Values from experiment

NaIO3 (Pnma, shortest I-O in iodate ion, for I-O) by measurement -> bond length 1.8 Å
NiP2 (C2/c, PdP2 type, two of four bonds, for Ni-P, 298 K) by measurement -> bond length 2.2 Å
MnSiO3 (pyroxmangite, tetrahedron mean, site Si4, for Si-O) by measurement -> bond length 1.6 Å
Ag2H2P2O7 (Fddd, P-OH bond, shorter of two, for P-O) by measurement -> bond length 1.5 Å
CaMg(CO3)2 (R-3, dolomite, six equal cation-anion distances, for Ca-O) by measurement -> bond length 2.4 Å
V3Sb2 (within planar Sb6 hexagon layers, for Sb-Sb) by measurement -> bond length 3.2 Å
Mg0.76Fe1.24SiO4 (Pnma, olivine, mean over SiO4 tetrahedron, for Si-O, 297 K) by measurement -> bond length 1.6 Å
Cu2Pb5(SO4)3(CO3)(OH)6 (Pmn21, caledonite, shortest C-O, for C-O) by measurement -> bond length 1.3 Å
AlP (F-43m, sphalerite, for Al-P) by measurement -> bond length 2.4 Å
Ta6Cl14(H2O)7 (within Ta6 octahedron, for Ta-Ta) by measurement -> bond length 3 Å
Th3P4 (cubic, for Th-P) by measurement -> bond length 3 Å
TiO2 (P42/mnm, rutile, four shorter bonds of the octahedron, for Ti-O) by measurement -> bond length 1.9 Å
NaAlSi3O8 (high albite, mean over T1O tetrahedron, disordered Si/Al, for (Si,Al)-O) by measurement -> bond length 1.6 Å
Be3Al2Si6O18 (beryl, mean over the six bonds of the octahedral site, for Al-O) by measurement -> bond length 1.9 Å
Er2Ti2O7 (Fd-3m, pyrochlore, two shorter of eight Er-O distances, for Er-O) by measurement -> bond length 2.2 Å
Al2Th3 (P4/mbm, powder, tetragonal, for Th-Th) by measurement -> bond length 3.7 Å